Measured properties

LaCrO3 (orthorhombic) | experimental | unit cell c = 7.768 Å
Ce3Co11B4 (P6/mmm, Ce3Co11B4 type, 298 K) | experimental | unit cell c = 9.925 Å
Nd6Ga3.33Se14 (hexagonal Ce6Al3.33S14 type) | experimental | unit cell a = 10.37 Å, c = 6.16 Å
Ni6Fe2(OH)16(CO3)(H2O)4 (R-3m, reevesite) | experimental | unit cell a = 6.164 Å, c = 45.54 Å
Ba0.5OsO3 (body-centered cubic) | experimental | unit cell a = 9.33 Å
CsPbPSe4 (orthorhombic) | experimental | unit cell a = 18.607 Å, b = 7.096 Å, c = 6.612 Å
PuOs2 (P63/mmc, MgZn2 type) | experimental | unit cell a = 5.34 Å, c = 8.68 Å
Ag6(B12O18(OH)6)(H2O)3 | experimental | unit cell a = 11.784 Å, b = 10.654 Å, c = 10.116 Å
Mg2Nd8(SiO4)6O2 (P63/m, apatite) | experimental | unit cell a = 9.45 Å, c = 6.86 Å
HgBa2CuO4 (P4/mmm, Hg-1201) | experimental | unit cell a = 3.883 Å
V (Im-3m, bcc, 298 K) | experimental | unit cell a = 3.04 Å
EuCO3 (orthorhombic) | experimental | unit cell a = 8.45 Å, b = 6.05 Å, c = 5.1 Å
CuTb3SiS7 (hexagonal) | experimental | unit cell a = 9.9 Å
PrNiO3 (R-3c, powder, rhombohedral perovskite, 873 K) | experimental | unit cell a = 5.461 Å, c = 13.132 Å
Cu2S (orthorhombic chalcocite (γ)) | experimental | unit cell a = 11.881 Å, b = 27.323 Å, c = 13.491 Å
TiCu3 (TiCu3 type, orthorhombic) | experimental | unit cell a = 5.15 Å
GdB6 (Pm-3m) | experimental | unit cell a = 4.107 Å
NH4N3 (solid) | experimental | unit cell a = 8.642 Å, b = 8.93 Å, c = 3.8 Å
Sr2Si3 (I41/amd, alpha-ThSi2 type) | experimental | unit cell a = 4.4 Å, c = 13.92 Å
SrAl4 (I4/mmm, BaAl4 type) | experimental | unit cell a = 4.459 Å
Pb (Fm-3m, fcc (A1), 99.999% purity, 293 K) | experimental | unit cell a = 4.95 Å
PbZnSiO4 (larsenite) | experimental | unit cell a = 8.244 Å, b = 18.963 Å, c = 5.06 Å
RhTe2 (Pa-3, pyrite, low-temperature form) | experimental | unit cell a = 6.441 Å
BaSe(SO3)2(H2O)2 | experimental | unit cell a = 9 Å, b = 17.84 Å, c = 10.74 Å
CrS (hexagonal) | experimental | unit cell c = 11.54 Å
Pu (γ, high-temperature phase) | experimental | unit cell a = 3.159 Å, b = 5.768 Å, c = 10.162 Å
VO (Fm-3m, rock-salt) | experimental | unit cell a = 4.09 Å
PbCa3Zn4(SiO4)4 (esperite) | experimental | unit cell a = 17.628 Å, b = 8.27 Å, c = 30.52 Å
SrCuO2 (orthorhombic) | experimental | unit cell a = 3.56 Å, b = 16.32 Å, c = 3.92 Å
LiMgFeF6 (P42/mnm, trirutile) | experimental | unit cell c = 9.07 Å
Mg2BeAl2Si6O18 (P6/mcc, polycrystal, hexagonal cordierite, crystallized from glass, 298 K) | experimental | unit cell a = 9.609 Å, c = 9.276 Å
SnO (P4/nmm, B10 type) | experimental | unit cell a = 3.81 Å, c = 4.82 Å